Laboratory data

formula, source, core-level binding energy [eV]
"KPF6 (3p, charging-corrected, relative to vacuum, for K)", experimental, 22.9
"Fe16N2 (film, α'', 1s, single-crystal (001) film, for N)", experimental, 398.1
"Al (K (1s), for Al)", experimental, 1560
"As20Sb20S60 (amorphous, film, 2p, as-prepared, C 1s at 284.6 eV, for S)", experimental, 161.72
"Nb2O5 (film, Nb 3d5/2, surface oxide on Ti-Nb-Zr-Ta alloy, for Nb)", experimental, 207
"W (4f5/2, for W)", experimental, 33.6
"Fe (L1 (2s), relative to Fermi level, for Fe)", experimental, 842.7
"SnS (2p3/2, for S)", experimental, 161.07
"Cs (4s, for Cs)", experimental, 231
"WO3 (powder, 4f5/2, for W)", experimental, 37.9
"SnO2 (powder, rutile, 3d3/2, oxygen-deficient sample, for Sn)", experimental, 495
"CuO (Cu 2p3/2, for Cu)", experimental, 933.6